Experimental results

W (approximate) by measurement -> Young's modulus 392.27 GPa
Fe (99.9+% purity) by measurement -> Young's modulus 197 GPa
Pt0.82Ru0.18 (polycrystal, annealed, nominal 10 wt% Ru) by measurement -> Young's modulus 217 GPa
Bi2Te2.7Se0.3 (polycrystal) by measurement -> Young's modulus 38.8 GPa
Al2O3 (ceramic, hot-pressed) by measurement -> Young's modulus 400 GPa
Si (n-type, strain gauge, along [100]) by measurement -> Young's modulus 124 GPa
MgAl2O4 (Fd-3m, ceramic, spinel) by measurement -> Young's modulus 271 GPa
W0.75Re0.25 (annealed, 296 K) by measurement -> Young's modulus 430 GPa